Researchers measured GdAlO3 (saturation value, extrapolated to 0 K, for Gd, 0 K) and found that its hyperfine field is 29 T.
When Fe3O4 (magnetite, A-site, natural magnetite, no applied field, for Fe, 300 K) is measured, the hyperfine field is 49 T.
When Fe2O3 (R-3c, powder, hematite, hematite component in NaOH-treated coal coke, sample M03, for Fe, 298 K) is measured, the hyperfine field is 51 T.
When Fe2TiO5 (powder, monoclinic, maximum of distribution, for Fe, 25 K) is measured, the hyperfine field is 49 T.
When FeOOH (lepidocrocite (γ), for Fe, 4.2 K) is measured, the hyperfine field is 46 T.
Researchers measured GdBaFe2O5.019 (powder, Fe3+ site, charge-ordered state, approximate, for Fe) and found that its hyperfine field is 50 T.
Researchers measured YBa2Cu3O6 (Cu(2) site, antiferromagnetic state, independent of oxygen content, for Cu) and found that its hyperfine field is 8 T.
When Fe81Ga19 (D03, mean field, D03 D-site (eight Fe neighbours), for Fe, 298 K) is measured, the hyperfine field is 32 T.
Researchers measured SrFe12O19 (M-type hexaferrite, 2b trigonal bipyramidal site, for Fe, 298 K) and found that its hyperfine field is 42 T.
Researchers measured Ni (dilute Fe-57 impurity in Ni foil, extrapolated to 0 K, for Fe, 0 K) and found that its hyperfine field is 28 T.
Researchers measured Gd2Co7B3 (Gd 2e site, for Gd, 4.2 K) and found that its hyperfine field is 13 T.
Researchers measured Fe3O4 (magnetite, octahedral B site, in fresh-water corrosion layer, for Fe, 295 K) and found that its hyperfine field is 46 T.